Measured properties

As measured, Al6Si2O13 (ceramic, mullite, at 1 MHz) is found to have a static permittivity of 5.4.
PbZr0.57Ti0.43O3 (film, MOCVD film, 350 nm thick) was studied experimentally, and its static permittivity equals 870.
NaNbO3 (small AC field, antiferroelectric, along b, 298 K) was studied experimentally, and its static permittivity equals 76.
TiO2 (tetragonal, at 10 kHz, in the basal plane, 298 K) was studied experimentally, and its static permittivity equals 86.
Bi0.7Ba0.3Fe0.7Ti0.3O3 (at 1 MHz, near cubic-rhombohedral phase coexistence, 298 K) was studied experimentally, and its static permittivity equals 500.
As measured, Li2SO4(H2O) (clamped (constant strain), along b) is found to have a static permittivity of 9.
As measured, Si3N4 (ceramic, hot-pressed, typical value) is found to have a static permittivity of 7.9.
Na0.47Bi0.47Ba0.06TiO3 (film, rhombohedral-tetragonal coexistence, at 1 kHz, PLD film on Pt/TiO2/SiO2/Si, 298 K) was studied experimentally, and its static permittivity equals 1000.
Fe3(PO4)2(H2O)8 (vivianite, radio frequencies, natural mineral) was studied experimentally, and its static permittivity equals 6.07.
As measured, Y2O3 (Mn2O3 type, cubic) is found to have a static permittivity of 14.
As measured, Ca0.28Sm0.28Li0.15Nd0.15TiO3 (ceramic, at microwave frequency) is found to have a static permittivity of 99.
Yb2O3 (film, ALD film 3-30 nm on Si) was studied experimentally, and its static permittivity equals 10.